Measured properties

CuCl (F-43m, zincblende, to intermediate, probably tetragonal phase; approximate) | measured | transition pressure 50 kbar
CdSe (P63mc, wurtzite, to NaCl structure) | measured | transition pressure 23 kbar
AgI (to NaCl (B1) structure) | measured | transition pressure 3.5 kbar
CdTiO3 (R-3, ilmenite, to perovskite) | measured | transition pressure 40 kbar
Cs (II, to Cs III, 298 K) | measured | transition pressure 42 kbar
Hg5In2Te8 (to rocksalt) | measured | transition pressure 42 kbar
EuO (to CsCl structure) | measured | transition pressure 400 kbar
TmSe0.6Te0.4 (approximate; first-order semiconductor to metal valence transition, 298 K) | measured | transition pressure 4 kbar
Fe2SiO4 (Pnma, olivine, to spinel (gamma), 1273 K) | measured | transition pressure 60 kbar
PbS (Fm-3m, rock-salt, to orthorhombic) | measured | transition pressure 25 kbar
Sc (to Sc II, approximate) | measured | transition pressure 170 kbar
ZnS (P63mc, wurtzite, to NaCl structure) | measured | transition pressure 117 kbar